{"formula": "GaAs (for Be)", "source": "lab-measured", "defect level above the valence band [meV]": 30}
{"formula": "In0.53Ga0.47As (acceptor, activation energy, for Mn)", "source": "lab-measured", "defect level above the valence band [meV]": 52.5}